Experimental results

## CuInSe2 (I-42d, chalcopyrite, acceptor, for In vacancy)
Lab-measured results
defect level above the valence band: 80 meV

## GaAs (acceptor, one of three levels, for Cu)
Lab-measured results
defect level above the valence band: 240 meV

## ZnO (acceptor, P-doped nanowires, from fit to free-electron-to-acceptor emission peak versus temperature, for P)
Lab-measured results
defect level above the valence band: 122 meV

## InSb (acceptor, for Zn)
Lab-measured results
defect level above the valence band: 9.9 meV

## InP (F-43m, zincblende, acceptor, for Ge)
Lab-measured results
defect level above the valence band: 210 meV

## SiC (P63mc, 4H, acceptor, for Al)
Lab-measured results
defect level above the valence band: 191 meV

## CdTe (film, acceptor, conducting p-type film, for Sb, 1.6 K)
Lab-measured results
defect level above the valence band: 65 meV

## ZnSe (acceptor, Zn site, with central-cell correction, for Na, 4.2 K)
Lab-measured results
defect level above the valence band: 102 meV

## InP (acceptor, for Zn)
Lab-measured results
defect level above the valence band: 47 meV

## SiC (4H, acceptor, for Ga)
Lab-measured results
defect level above the valence band: 290 meV

## GaP (1.1e+17 carriers per cm³, acceptor, thermal, compensating donors 4.9e16 cm-3, for C)
Lab-measured results
defect level above the valence band: 43 meV

## InSb (shallow acceptor, approximate, for Ge)
Lab-measured results
defect level above the valence band: 9 meV

## GaN (film, acceptor, Ga site, thermal ionization, acceptor concentration 2-3e19 cm-3, for Mg)
Lab-measured results
defect level above the valence band: 170 meV

## CdTe (hole trap depth, nearest-neighbour associate, for Cd vacancy-Cl(Te) associate)
Lab-measured results
defect level above the valence band: 137 meV

## GaN (film, acceptor, optical ionization energy, approximate, for Mg)
Lab-measured results
defect level above the valence band: 290 meV

## ZnSe (acceptor, cation site, for Li)
Lab-measured results
defect level above the valence band: 114 meV